Experimental results

When K3Bi (Fm-3m, HT, BiF3 type, phase stable above 673 K) is measured, the unit cell is a = 8.805 Å.